InP (relative to white phosphorus, 298 K) by measurement -> formation enthalpy -75.3 kJ/mol